| compound | unit cell, measured |
|---|---|
| Ta2AlC (MAX phase) | a = 3.07 Å, c = 13.8 Å |
| RbFeGe3O8 (high sanidine, 298 K) | a = 9.198 Å, b = 13.704 Å, c = 7.56 Å |
| FeBO3 (R-3c, calcite structure) | a = 4.626 Å, c = 14.496 Å |
| Ge0.82Mn0.18Te (rhombohedral) | c = 10.31 Å |
| NpF3 (DO6, small cell, a smaller by sqrt(3)) | a = 4.12 Å, c = 7.29 Å |
| RuB2 (RuB2 type) | a = 4.644 Å, b = 2.867 Å, c = 4.045 Å |
| Bi4O4S3 | a = 3.959 Å, c = 41.241 Å |
| MoNiSi (P63/mmc, MgZn2 type) | a = 4.745 Å, c = 7.578 Å |
| Ba(Dy0.5Nb0.5)O3 (Fm-3m, (NH4)3FeF6 type ordered perovskite) | a = 8.437 Å |
| Zr (hcp, 298 K) | a = 3.22 Å, c = 5.12 Å |
| SnZn2O4 (Fd-3m, H1_1 (spinel type)) | a = 8.65 Å |
| Cs2NaVF6 (R-3m, powder, Cs2NaCrF6 type) | a = 6.24 Å, c = 30.48 Å |
| CeGa2 (P6/mmm, AlB2 type (C32)) | a = 4.312 Å, c = 4.316 Å |
| NiNb3 (Pm-3m, L1_2, metastable phase) | a = 4.11 Å |
| URu2Si2 (tetragonal) | a = 4.12 Å, c = 9.5 Å |
| Tb2O3 (monoclinic B-type) | b = 3.541 Å |